Laboratory data

NaCl (elastic, 298 K) by measurement -> Debye temperature 316 K
Nb (calorimetric, 2 to 20 K) by measurement -> Debye temperature 230 K
ZnSiAs2 (I-42d, chalcopyrite) by measurement -> Debye temperature 336 K
Cl2 (solid, from measurements near half the Debye temperature) by measurement -> Debye temperature 115 K
Ti0.706V0.294 (β, derived from measured elastic constants by VRH averaging, elastic) by measurement -> Debye temperature 328 K
LiBr (Fm-3m, rock salt, elastic) by measurement -> Debye temperature 246.8 K
Pb (bulk value, listed beside LEED surface values) by measurement -> Debye temperature 90 K
TiO2 (low-temperature limit, near 0 K, calorimetric) by measurement -> Debye temperature 760 K
Au by measurement -> Debye temperature 170 K
Tb (elastic, 0 K) by measurement -> Debye temperature 165 K
LiF (0 K) by measurement -> Debye temperature 734 K
TlV6S8 (approximate, narrow normal-state fit range, calorimetric) by measurement -> Debye temperature 90 K
Nd (Debye fit near T/theta = 0.3, calorimetric) by measurement -> Debye temperature 150 K
NaI by measurement -> Debye temperature 164 K
V (fitted where Cv is about half the Dulong-Petit value, calorimetric) by measurement -> Debye temperature 390 K
KZnF3 (Pm-3m, perovskite, Hill average of measured single-crystal constants, elastic, 295 K) by measurement -> Debye temperature 437.3 K
Tb (from specific heat at T near half the Debye temperature, calorimetric) by measurement -> Debye temperature 175 K
Nd (calorimetric) by measurement -> Debye temperature 150 K
Cu (from room-temperature elastic constants, elastic, 298 K) by measurement -> Debye temperature 333 K
MgB2 (film, granular film with reduced Tc, resistivity) by measurement -> Debye temperature 1100 K
Zn59Mg29Y12 (icosahedral quasicrystal (Bergman-type), calorimetric) by measurement -> Debye temperature 350 K
Cd (calorimetric) by measurement -> Debye temperature 168 K
Tl (P63/mmc, hcp, calorimetric) by measurement -> Debye temperature 94 K
NaCl (Fm-3m, rock salt, calorimetric, 25 to 664 K) by measurement -> Debye temperature 281 K
TlV6S8 (P63, polycrystal, Nb3Te4 type, approximate, from narrow range below 3 K, calorimetric) by measurement -> Debye temperature 90 K
Zn (calorimetric, 33 to 673 K) by measurement -> Debye temperature 235 K
Cd (crystalline state) by measurement -> Debye temperature 209 K
PtAs2 (approximate) by measurement -> Debye temperature 325 K
TiB2 (calorimetric) by measurement -> Debye temperature 820 K
CdTe (F-43m, zincblende, low-temperature limit, calorimetric) by measurement -> Debye temperature 160 K
InSb by measurement -> Debye temperature 203 K
Zn3As2 (300 K) by measurement -> Debye temperature 224 K